Palladium phosphide sulfide (PdPS) and yttrium(III) sulfide (Y₂S₃) have forbidden gaps of 1.4 and 2.58 eV, respectively.